NbNi2Ga is metallic, so its bandgap is 0 eV. Another example is BaGa2SnSe6, with a bandgap of 1.95 eV.